Laboratory data

Ta (Im-3m, bcc, listed as atomic diameter, for Ta-Ta) | measured | bond length 2.859 Å
Ni2SnZr (Fm-3m, powder, MnCu2Al type (Heusler), for Ni-Zr) | measured | bond length 2.715 Å
CuPrO2 (R-3m, delafossite, for Cu-O) | measured | bond length 1.789 Å
Al4.8Si1.2O9.6 (Pbam, 2/1-mullite, tetrahedral T*-O1, partly occupied site, average structure, for (Al,Si)-O) | measured | bond length 1.8169 Å
LiI (Fm-3m, rock-salt, for Li-I) | measured | bond length 3.016 Å
RuS2 (Pa-3, pyrite, for S-S) | measured | bond length 2.1707 Å
Ba8Pt4Er3O17.5 (Pm-3m, shortest Ba-O, for Ba-O) | measured | bond length 2.849 Å
Ge0.77Si0.23 (amorphous, hydrogenated alloy (a-Ge-Si:H), for Ge-Ge) | measured | bond length 2.45 Å